CrF2 (298 K) was studied experimentally, and its standard entropy equals 83.7 J/(mol K).
CoO (298 K) was studied experimentally, and its standard entropy equals 53 J/(mol K).
CaFeSi2O6 (clinohedenbergite, assessed, adjusted to phase-equilibrium data, 298 K) was studied experimentally, and its standard entropy equals 170.3 J/(mol K).
As measured, CdI2 (298.15 K) is found to have a standard entropy of 161.08 J/(mol K).
Sm2O3 (monoclinic, 298 K) was studied experimentally, and its standard entropy equals 151 J/(mol K).
As measured, Hg2Cl2 (calomel, 298 K) is found to have a standard entropy of 195.7 J/(mol K).
As measured, MnTiO3 (pyrophanite, 298 K) is found to have a standard entropy of 104.94 J/(mol K).
As measured, S (298 K) is found to have a standard entropy of 31.88 J/(mol K).
As measured, K (298 K) is found to have a standard entropy of 64.25 J/(mol K).
As measured, Ca (298 K) is found to have a standard entropy of 41 J/(mol K).
Ba3Al2O6 (298 K) was studied experimentally, and its standard entropy equals 301.2 J/(mol K).
CuSO4 (298.15 K) was studied experimentally, and its standard entropy equals 110 J/(mol K).